Laboratory data

Si (intrinsic, neutral-vacancy component, for As) by measurement -> diffusion prefactor D0 0.38 cm²/s
CoTi (interdiffusion, 46-50 at% Ti, for Co-Ti, 1173 to 1413 K) by measurement -> diffusion prefactor D0 0.00044 cm²/s
V (bcc, for C) by measurement -> diffusion prefactor D0 0.0049 cm²/s
KAlSi3O8 (C2/m, orthoclase, natural Or94 grains, cylindrical diffusion model, for K, along ac plane, 873 to 1073 K) by measurement -> diffusion prefactor D0 16.1 cm²/s
Si (substitutional Au, for Au, 973 to 1573 K) by measurement -> diffusion prefactor D0 0.0028 cm²/s
Si (intrinsic doping, inert ambient, for B, 1373 to 1523 K) by measurement -> diffusion prefactor D0 2.46 cm²/s
CuFeS2 (chalcopyrite, natural mineral, Tintic, for Fe) by measurement -> diffusion prefactor D0 1.3e-12 cm²/s
Ag0.508Au0.492 (for Au) by measurement -> diffusion prefactor D0 0.12 cm²/s
CdS (for Ni, 843 to 1173 K) by measurement -> diffusion prefactor D0 0.00675 cm²/s
Zr (α, for S, 870 to 1080 K) by measurement -> diffusion prefactor D0 8.9 cm²/s
Cr0.1Fe0.9 (interdiffusion, for Cr-Fe, 1039 to 1124 K) by measurement -> diffusion prefactor D0 221 cm²/s
TiC0.97 (same for C/Ti from 0.67 to 0.97, for Ti, 2193 to 2488 K) by measurement -> diffusion prefactor D0 43600 cm²/s
Cu (dilute, for Co, 973 to 1348 K) by measurement -> diffusion prefactor D0 3 cm²/s
KBr (powder, Pb2+ diffusant, high-concentration limit, for Pb, 548 to 673 K) by measurement -> diffusion prefactor D0 0.0015 cm²/s
Al0.506Ni0.494 (polycrystal, for Co, 1323 to 1623 K) by measurement -> diffusion prefactor D0 0.0044 cm²/s
Sn (I41/amd, white tin, for Ag, along a) by measurement -> diffusion prefactor D0 0.18 cm²/s
Au0.66Ag0.34 (110Ag tracer, for Ag, 927 to 1244 K) by measurement -> diffusion prefactor D0 0.11 cm²/s
Al (chemical interdiffusion, 0-0.2 mol% Cu, for Cu, 778 to 908 K) by measurement -> diffusion prefactor D0 0.29 cm²/s
Mo (bcc, for Mo) by measurement -> diffusion prefactor D0 0.13 cm²/s
Cu (for O, 1073 to 1273 K) by measurement -> diffusion prefactor D0 0.00508 cm²/s
Cu (for Cu, 992 to 1355 K) by measurement -> diffusion prefactor D0 0.88 cm²/s
SiO2 (amorphous, for Na, 453 to 673 K) by measurement -> diffusion prefactor D0 5 cm²/s
Si (intrinsic, double-negative-vacancy component, for P) by measurement -> diffusion prefactor D0 44.2 cm²/s
Fe0.999999Bi0.000001 (for Fe, 1023 to 1163 K) by measurement -> diffusion prefactor D0 414 cm²/s
Nb0.89Ti0.11 (for Nb, 1993 to 2433 K) by measurement -> diffusion prefactor D0 1 cm²/s
Fe (for Cr, 1048 to 1148 K) by measurement -> diffusion prefactor D0 2.53 cm²/s
Zr (β, chemical diffusion, 0-41 at.% H, for H, 1033 to 1283 K) by measurement -> diffusion prefactor D0 0.00532 cm²/s
CdSe (at minimum total pressure, for Se, 973 to 1273 K) by measurement -> diffusion prefactor D0 0.022 cm²/s
Nb (Im-3m, bcc, low-temperature term of two-exponential fit, for Nb) by measurement -> diffusion prefactor D0 0.008 cm²/s
Hf (Im-3m, β (bcc), for C) by measurement -> diffusion prefactor D0 0.8 cm²/s
Pd0.5Ag0.5 (dilute hydrogen, for H, 533 to 913 K) by measurement -> diffusion prefactor D0 0.00182 cm²/s
CdTe (condition labelled I, undefined, for In, 773 to 1123 K) by measurement -> diffusion prefactor D0 117 cm²/s